- K2VF5(H2O) (approximate value common to the series, for V, 298 K): effective paramagnetic moment (experimental) 2.8 μB
- CoCl2(H2O)6 (for Co): effective paramagnetic moment (experimental) 4.61 μB
- HoH3.06 (polycrystal, for Ho): effective paramagnetic moment (experimental) 10.1 μB
- Er0.8Pr0.2 (polycrystal, average per rare-earth atom): effective paramagnetic moment (experimental) 8.71 μB
- Li7MnN4 (for Mn): effective paramagnetic moment (experimental) 2.79 μB
- Ho (P63/mmc, hcp, for Ho): effective paramagnetic moment (experimental) 10.8 μB
- CeIrGe3 (I4mm, BaNiSn3 type, for Ce): effective paramagnetic moment (experimental) 2.39 μB
- Sm2O3 (from susceptibility at T, not Curie-Weiss fit, for Sm, 500 K): effective paramagnetic moment (experimental) 1.97 μB
- CrF3 (fit above 65 K, for Cr): effective paramagnetic moment (experimental) 3.9 μB
- UNSe (P4/nmm, PbFCl type, for U): effective paramagnetic moment (experimental) 2.03 μB
- Ba3FeS5 (for Fe, 298 K): effective paramagnetic moment (experimental) 5.1 μB
- ReCl3 (for Re): effective paramagnetic moment (experimental) 2.04 μB
- La0.6Sr1.4CoO4 (powder, K2NiF4 type, Curie-Weiss fit above 600 K, for Co): effective paramagnetic moment (experimental) 3.6 μB
- TmPd2Sn (Fm-3m, L2_1 (Heusler), for Tm): effective paramagnetic moment (experimental) 7.4 μB
- EuCd11 (I41/amd, BaCd11 type, for Eu): effective paramagnetic moment (experimental) 7.56 μB
- Ba2NiF6 (tetragonal, from Curie-Weiss region, for Ni): effective paramagnetic moment (experimental) 3.76 μB